| formula | Debye temperature [K], measured |
|---|---|
| CeNi2 | 227 |
| TaNi2Al (Heusler) | 299 |
| LiI (from measurements near half the Debye temperature) | 280 |
| Co | 445 |
| Zr3RhH5.5 (amorphous, made by hydriding crystalline Zr3Rh, calorimetric) | 379 |
| TiO2 (P42/mnm, rutile, Hill average of single-crystal elastic constants, elastic, 298 K) | 780.1 |
| Al2O3 | 923 |
| TiB2 | 842 |